When V (bcc, mean value) is measured, the Debye temperature is 390 K.

When LiBr (Fm-3m, rock salt, Hill average of room-temperature elastic constants, elastic, 300 K) is measured, the Debye temperature is 247.8 K.

When Au (from measurements near half the Debye temperature) is measured, the Debye temperature is 180 K.

Researchers measured Ge (listed as high-temperature value) and found that its Debye temperature is 374 K.